Experimental results

KMg3(AlSi3O10)(OH)2 (phlogopite, natural mineral, perpendicular to cleavage plane, along c) | experimental | thermal conductivity 0.51 W/(m K)